Experimental results

Measurements on (TeO2)2(HNO3) (orthorhombic, shortest of four Te-O distances, for Te-O) yield a bond length of 1.88 Å.

By experiment, one obtains for S (α-S8, within the molecule, for S-S) a bond length of 2.05 Å.

By experiment, one obtains for ScN (Fm-3m, rocksalt, for Sc-N) a bond length of 2.251 Å.

By experiment, one obtains for Hf (Im-3m, β (bcc, W type), phase stable above 2268 K, for Hf-Hf) a bond length of 3.13 Å.

Measurements on CoAs3 (Im-3, skutterudite, for Co-As) yield a bond length of 2.337 Å.

Measurements on Mg2SiO4 (Pnma, forsterite, average over SiO4 tetrahedron, for Si-O) yield a bond length of 1.634 Å.

Measurements on ThB6 (Pm-3m, CaB6 type, for Th-B) yield a bond length of 3.028 Å.

By experiment, one obtains for K2NiF4 (I4/mmm, K2NiF4 type, for Ni-F) a bond length of 2.007 Å.

By experiment, one obtains for Li2Pt(OH)6 (P-31m, for Li-O) a bond length of 2.161 Å.

By experiment, one obtains for Cu2Mn3O8 (C2/m, monoclinic, shortest basal Cu-O distance, for Cu-O) a bond length of 1.98 Å.

Measurements on YBa2Cu4O8 (Cmmm, Y-124, Y-O2 site pair, for Y-O) yield a bond length of 2.4 Å.

By experiment, one obtains for Mg2GeS4 (mean metal-anion distance, for Mg-S) a bond length of 2.588 Å.